Laboratory data

Researchers measured KCl (220 K) and found that its elastic constant C44 is 6.45 GPa.
When BaSO4 (baryte) is measured, the elastic constant C44 is 12 GPa.
When Pd (adiabatic, 298 K) is measured, the elastic constant C44 is 72 GPa.
When SiO2 (α-quartz, adiabatic, constant field, 298 K) is measured, the elastic constant C44 is 58.2 GPa.
When SrMoO4 (tetragonal) is measured, the elastic constant C44 is 35 GPa.
Researchers measured AgI (bcc, 613 K) and found that its elastic constant C44 is 6.3 GPa.
When LiH (Fm-3m, NaCl type, 7Li isotope, 298 K) is measured, the elastic constant C44 is 46.2 GPa.
When Mg (extrapolated to 0 K, 0 K) is measured, the elastic constant C44 is 18.4 GPa.
Researchers measured NH4LiSO4 (II, 305.15 K) and found that its elastic constant C44 is 15.38 GPa.
Researchers measured Ag (Fm-3m, fcc, 100 K) and found that its elastic constant C44 is 49.82 GPa.
Researchers measured Er (P63/mmc, hcp, adiabatic, 300 K) and found that its elastic constant C44 is 26.45 GPa.
When CsC8 (stage 1) is measured, the elastic constant C44 is 3.07 GPa.
When ZnSe (298 K) is measured, the elastic constant C44 is 40.6 GPa.
Researchers measured Cu (298 K) and found that its elastic constant C44 is 75.6 GPa.
Researchers measured NH4H2PO4 (tetragonal (-42m)) and found that its elastic constant C44 is 8.67 GPa.
Researchers measured BaF2 (cubic) and found that its elastic constant C44 is 24.9 GPa.
Researchers measured Mg (P63/mmc, hcp, 298 K) and found that its elastic constant C44 is 16.6 GPa.
When CdTe (293 K) is measured, the elastic constant C44 is 20.18 GPa.
When V (Im-3m, bcc) is measured, the elastic constant C44 is 43.1 GPa.
When In (300 K) is measured, the elastic constant C44 is 6.51 GPa.
Researchers measured Li2O and found that its elastic constant C44 is 67 GPa.
Researchers measured CdS (P63mc, wurtzite) and found that its elastic constant C44 is 15.04 GPa.
When AgBr (cubic, 298 K) is measured, the elastic constant C44 is 7.25 GPa.
When Mg1.7Fe0.22H0.16SiO4 (ringwoodite (γ, spinel), hydrous, about 1 wt.% H2O, 298 K) is measured, the elastic constant C44 is 112 GPa.